The band gap is 0.94 eV for AgInSnSe₄ and 1.0 eV for In₂Te₃.